Reported measurements

Researchers measured Ag10Cu24Pb26Cl62(OH)48(H2O)3 (boleite) and found that its density is 5 g/cm³.

Researchers measured NaBH4 and found that its density is 1.1 g/cm³.

Researchers measured NH4Pr(SO4)2(H2O)4 (290 K) and found that its density is 2.5 g/cm³.

When Sm0.33TaO3 (perovskite, from unit-cell volume) is measured, the density is 7.9 g/cm³.

When Be3Al2Si6O18 (beryl, natural emerald, Cr/V-bearing) is measured, the density is 2.7 g/cm³.

Researchers measured AlCl3 (hexagonal, 298 K) and found that its density is 2.4 g/cm³.

When Pd2B (orthorhombic, theoretical density from lattice) is measured, the density is 9.9 g/cm³.

Researchers measured TlClO3 (hexagonal) and found that its density is 5.5 g/cm³.

Researchers measured Zn4(OH)2Si2O7(H2O) (hemimorphite, 298 K) and found that its density is 3.5 g/cm³.

Researchers measured Cs2TeCl6 and found that its density is 3.5 g/cm³.

Researchers measured ZrSiO4 (293 K) and found that its density is 4.6 g/cm³.

Researchers measured Pb2(UO2)3(AsO4)2(OH)4(H2O)5 (P21/m, hügelite, calculated from X-ray cell) and found that its density is 5.8 g/cm³.

When CaCl2(H2O)6 (hexagonal, 298 K) is measured, the density is 1.7 g/cm³.

Researchers measured NH4H2PO4 (-42m) and found that its density is 1.8 g/cm³.

Researchers measured CuSiF6(H2O)4 (P21/c) and found that its density is 2.6 g/cm³.

When AgCl (face centered cubic) is measured, the density is 5.6 g/cm³.

Researchers measured Pb2(UO2)3(AsO4)2(OH)4(H2O)3 (huegelite) and found that its density is 5.8 g/cm³.

When CsI (carbonate-doped scintillator) is measured, the density is 4.5 g/cm³.

Researchers measured Tl and found that its density is 12 g/cm³.

Researchers measured Pb5(VO4)3Cl (vanadinite, specific gravity) and found that its density is 6.9 g/cm³.

Researchers measured Li3Sb (P63/mmc, α, from unit cell) and found that its density is 3 g/cm³.

When BiSBr (Pnma, 298 K) is measured, the density is 6.8 g/cm³.

When CuFeS2 (tetragonal) is measured, the density is 4.2 g/cm³.

When CrB (orthorhombic) is measured, the density is 6.2 g/cm³.